Values from experiment

[lab-measured] CaCO3 (calcite): birefringence = 0.1721
[lab-measured] MnCO3 (at 589 nm, rhodochrosite): birefringence = 0.218
[lab-measured] SiO2 (cristobalite, tetragonal): birefringence = 0.005
[lab-measured] MgAl2(SO4)4(H2O)22 (at 589 nm, pickeringite): birefringence = 0.007
[lab-measured] Na2B4O7(H2O)5 (at 589 nm, tincalconite): birefringence = 0.013
[lab-measured] Na4(AlSi3O8)3Cl (at 589 nm, marialite): birefringence = 0.002
[lab-measured] CaCO3 (R-3c, calcite, visible): birefringence = 0.17
[lab-measured] CaTiO3 (perovskite, orthorhombic): birefringence = 0.017
[lab-measured] Na2B4O7(H2O)10 (at 589 nm, tincal (borax), mean birefringence): birefringence = 0.025
[lab-measured] NaAlSi2O6(H2O) (analcite): birefringence = 0.001
[lab-measured] HgS (cinnabar): birefringence = 0.35
[lab-measured] LiAlSi2O6 (spodumene, hiddenite gem variety): birefringence = 0.015
[lab-measured] Al2O3 (R-3c, at 200 nm, sapphire): birefringence = 0.0111
[lab-measured] Na6Ca2Al6Si6O24(CO3)2 (at 589 nm, cancrinite): birefringence = 0.022
[lab-measured] Ca3Fe2O6 (at 589 nm, monoclinic, approximate): birefringence = 0.017
[lab-measured] Ag3SbS3 (at 589 nm, pyrargyrite): birefringence = 0.2